Laboratory data

Experiment gives TbRhSi (Pnma, TiNiSi type, for Tb) an effective paramagnetic moment of 9.92 μB.

Experiment gives CrBr2(NH3)2 (for Cr, 295 K) an effective paramagnetic moment of 4.33 μB.

Experiment gives TlMnF3 (for Mn) an effective paramagnetic moment of 6.25 μB.

Experiment gives (NH4)2Fe(SO4)2(H2O)6 (for Fe, 298 K) an effective paramagnetic moment of 5.25 μB.

Experiments find that YbNi4B (for Yb) has an effective paramagnetic moment of 3.95 μB.

Experiments find that K3CrO8 (for Cr, 298 K) has an effective paramagnetic moment of 1.8 μB.

Experiment gives Co(H2O)6SO4 (for Co) an effective paramagnetic moment of 5.1 μB.

Experiments find that ErCo2Si2 (for Er) has an effective paramagnetic moment of 10.4 μB.

Experiment gives MnF2 (for Mn) an effective paramagnetic moment of 5.71 μB.

Experiment gives CsMoF7 (for Mo, 298 K) an effective paramagnetic moment of 0.2 μB.

Experiments find that Bi1.721Fe1.056Nb1.134O7 (Fd-3m, pyrochlore, Curie-Weiss behaviour above 150 K, for Fe) has an effective paramagnetic moment of 4.87 μB.

Experiments find that Fe0.48Co0.52Si has an effective paramagnetic moment of 1.32 μB.